Ce7Ni3
Bandgap: 0 eV

NiSc2
Bandgap: 0 eV